Values from experiment

When GaSe (δ, hexagonal) is measured, the unit cell is a = 3.75 Å, c = 31.99 Å.
Researchers measured (NH4)3Rh(NO2)6 (J2_1 or related) and found that its unit cell is a = 10.91 Å.
Researchers measured Mn6Al4Li2O12(OH)12 (lithiophorite) and found that its unit cell is a = 5.06 Å, b = 8.7 Å, c = 9.61 Å.
Researchers measured SrSiN2 and found that its unit cell is a = 5.97 Å, b = 7.28 Å, c = 5.5 Å.
When AsNCa3 (orthorhombic antiperovskite, GdFeO3 type, Pbnm setting) is measured, the unit cell is a = 6.72 Å, b = 6.72 Å, c = 9.53 Å.
When NiO (Fm-3m, NaCl type, 548 K) is measured, the unit cell is a = 4.19 Å.
When MgTm (Pm-3m, CsCl type, 298 K) is measured, the unit cell is a = 3.74 Å.
When MgCd (orthorhombic, ordered) is measured, the unit cell is a = 5 Å, b = 3.22 Å, c = 5.27 Å.
When MnSeO4 (β, ZnSO4 type) is measured, the unit cell is a = 4.93 Å.
When IrF6 (cubic high-temperature) is measured, the unit cell is a = 6.23 Å.
When TbOCl (tetragonal) is measured, the unit cell is a = 3.93 Å, c = 6.64 Å.
When Ga2Te3 (orthorhombic ordered superstructure, prepared at 450 °C, sample mixed with Te) is measured, the unit cell is a = 4.17 Å, b = 23.6 Å, c = 12.5 Å.